Reported measurements

compound, source, saturation moment per atom [μB]
"Dy (α', ferromagnetic moment near 0 K, easy axis, along a, 0 K)", experimental, 10.33
"Nd(Co0.45Fe0.55)9Si2 (I41/amd, polycrystal, BaCd11-derived tetragonal, 4.2 K)", experimental, 1.353
"Nd2Co12P7 (spontaneous moment at 75 K in ferromagnetic state, not the ground state, along c, 75 K)", experimental, 0.11
"SmCo4B (P6/mmm, CeCo4B type, 4.2 K)", experimental, 0.633
"MnIn0.2Cr1.8S4 (Fd-3m, spinel)", experimental, 0.164
"Gd3Rh2 (polycrystal, tetragonal Y3Rh2 type, in a field of 60 kOe, 1.5 K)", experimental, 4.11
NdCo4B (4.2 K), experimental, 0.967
"Zn0.85Mn0.10Cu0.05O (film, (110) oriented)", experimental, 0.005